## GaN (acceptor, second of four Zn-related levels, for Zn)
Lab-measured results
defect level above the valence band: 0.65 eV